formula	Poisson's ratio (lab-measured)
TiN (ceramic)	0.22
Al (80 K)	0.34
Pb (isotropic solid, 293 K)	0.44
Si ((111) face, in the plane of a (111) wafer)	0.26
C (amorphous, glassy carbon, glassy carbon grade GC10)	0.15
Cu (cubic, 298 K)	0.35
AlN (ceramic, hot pressed, nearly 100% dense)	0.24
Yb0.13Ba0.10Co4Sb12 (polycrystal, skutterudite, melt-spun and SPS sintered)	0.2
Sc (close-packed hexagonal)	0.27
SiC (ceramic, dense single-phase, 298 K)	0.21
SrO (polycrystal, cubic, isotropic average from single-crystal data, 293 K)	0.21
Au (Fm-3m, fcc, 293 K)	0.42
Mg1.8Fe0.2SiO4 (olivine, isotropic aggregate average, 1000 K)	0.26
Al2O3 (ceramic, hot pressed, approximate, 298 K)	0.22
Al2O3 (R-3c, corundum (ruby), Cr-doped (ruby))	0.25
Sm (α, 298 K)	0.27
Au (polycrystal, fcc, Voigt average from single-crystal elastic constants)	0.41
Dy (P63/mmc, α, hcp)	0.24
FeS2 (pyrite)	0.14
ZnS (multispectral grade)	0.28
TiB2 (ceramic, 0.8 wt% Ni, 3.5 um grains, density 4.37 g/cm3)	0.12
Al2O3 (ceramic, 99% alumina)	0.22
SiO2 (amorphous, quartz glass)	0.16
Ca5(PO4)3F (fluorapatite, isotropic polycrystalline average)	0.27